V (for V, 1600 to 2100 K) | measured | activation energy of diffusion 394 kJ/mol
Fe (γ, for Mn) | measured | activation energy of diffusion 282 kJ/mol
Th (α, 0-0.13 at.% He, for He, 1173 to 1723 K) | measured | activation energy of diffusion 159 kJ/mol
Cu (for Au, 1023 to 1273 K) | measured | activation energy of diffusion 194 kJ/mol
AgCl (for Cl, 623 to 723 K) | measured | activation energy of diffusion 172 kJ/mol
Al (for H, 573 to 673 K) | measured | activation energy of diffusion 59 kJ/mol
Fe3Si (Fm-3m, DO3, stoichiometric, for Fe) | measured | activation energy of diffusion 158 kJ/mol
W (for W) | measured | activation energy of diffusion 594 kJ/mol
TiO2 (representative literature value, for Ti) | measured | activation energy of diffusion 253 kJ/mol
Cu (for Be, 973 to 1348 K) | measured | activation energy of diffusion 196 kJ/mol
Cu0.883Al0.117 (polycrystal, for Cu, 1073 to 1313 K) | measured | activation energy of diffusion 198 kJ/mol
Zn (for In, in the basal plane, 444 to 689 K) | measured | activation energy of diffusion 82 kJ/mol
Ti0.9U0.1 (γ, chemical interdiffusion, for Ti-U, 1223 to 1348 K) | measured | activation energy of diffusion 142 kJ/mol
Nb (polycrystal, for Ni, 1261 to 1519 K) | measured | activation energy of diffusion 337 kJ/mol
U0.59Zr0.41 (polycrystal, for Zr, 1173 to 1338 K) | measured | activation energy of diffusion 118 kJ/mol
Ca0.19Zr0.81O1.81 (Fm-3m, cubic fluorite, low-temperature regime, for O) | measured | activation energy of diffusion 132 kJ/mol